{"formula": "PtF5(IF5)", "source": "measured", "melting point [°C]": 140}
{"formula": "Rb", "source": "measured", "melting point [°C]": 39}